Laboratory data

FePO4 (P3121, α, for Fe, 21 K) by measurement -> hyperfine field 31.4 T
FeOOH (Pnma, goethite (α), for Fe, 298 K) by measurement -> hyperfine field 38 T
Pt0.03Fe0.97 (at Pt nucleus, magnitude only, for Pt) by measurement -> hyperfine field 139 T
FeOOH (akaganeite (β), sextet with 43% area, for Fe, 4.2 K) by measurement -> hyperfine field 48.9 T
BaCo0.2Zn0.2Ti0.4Fe11.2O19 (P63/mmc, polycrystal, M-type hexaferrite (magnetoplumbite), 12k'' component of 12k site, for Fe, 298 K) by measurement -> hyperfine field 37.3 T
CoFeF5(H2O)2 (powder, inverse weberite, Fe3+ site, for Fe, 4.2 K) by measurement -> hyperfine field 53.6 T
Sr2Fe0.95Sc0.05ReO6 (double perovskite, mean of field distribution, Fe/Re site disorder, for Fe, 77 K) by measurement -> hyperfine field 50.9 T
Cu0.6Zn0.4Fe2O4 (spinel, A-site, for Fe, 298 K) by measurement -> hyperfine field 45 T
Y2Fe17 (R-3m, Th2Zn17 type, weighted average over Fe sites, for Fe, 77 K) by measurement -> hyperfine field 27.7 T
Fe4N (Pm-3m, powder, γ' perovskite-type, FeII site, for Fe, 4.2 K) by measurement -> hyperfine field 23.5 T
Fe3O4 (Fd-3m, magnetite, smaller-field sextet of two, for Fe, 297 K) by measurement -> hyperfine field 46 T
Fe3O4 (spinel, tetrahedral A site, for Fe) by measurement -> hyperfine field 50.8 T